What is the band gap of cerium monoantimonide (CeSb)? It has none, as it is a metal. InAs0.4Sb0.6 (Eg = 0.1 eV) is a narrow-gap material. For antimony sulphoiodide (SbSI), Eg = 1.84 eV. Ruthenium diantimonide possesses a band gap of 0.3 eV.